{"formula": "BaCl2(H2O)2 (at 589 nm, monoclinic, greatest principal value)", "source": "experimental", "refractive index": 1.66}
{"formula": "ThO2 (at 589 nm, thorianite)", "source": "experimental", "refractive index": 2.2}
{"formula": "InP (F-43m, at 590 nm, zinc blende, 300 K)", "source": "experimental", "refractive index": 3.6}
{"formula": "GaAs (F-43m, at 2870 nm, zincblende)", "source": "experimental", "refractive index": 3.33}
{"formula": "Cu2Ca2Si3O10(H2O)2 (P21/m, at 589 nm, kinoite, least principal value)", "source": "experimental", "refractive index": 1.638}
{"formula": "CaF2 (at 435 nm, Eu-doped)", "source": "experimental", "refractive index": 1.44}
{"formula": "NiSO4(H2O)6 (P41212, at 589 nm, retgersite, in the basal plane)", "source": "experimental", "refractive index": 1.511}
{"formula": "ZnS (at 589 nm, hexagonal, in the basal plane)", "source": "experimental", "refractive index": 2.356}
{"formula": "CoSeO3(H2O)2 (P21/c, at 589 nm, cobaltomenite, middle principal value)", "source": "experimental", "refractive index": 1.728}
{"formula": "NaZn3(AsO4)(AsO3OH)2 (C2/c, at 589 nm, o'danielite, natural sample with 2.9% MgO, middle principal value)", "source": "experimental", "refractive index": 1.753}
{"formula": "Co(ClO4)2(H2O)6 (at 589 nm, along c)", "source": "experimental", "refractive index": 1.49}
{"formula": "Cs2SO4 (at 589 nm, greatest principal value)", "source": "experimental", "refractive index": 1.5662}
{"formula": "Sr(OH)2 (at 589 nm, least principal value)", "source": "experimental", "refractive index": 1.588}
{"formula": "KH2PO4 (at 213.856 nm, relative to air, in the basal plane, 298 K)", "source": "experimental", "refractive index": 1.6018}
{"formula": "Cu3(IO3)6(H2O)2 (at 589 nm, least principal value)", "source": "experimental", "refractive index": 1.89}
{"formula": "Al2SiO5 (at 589 nm, andalusite, greatest principal value)", "source": "experimental", "refractive index": 1.645}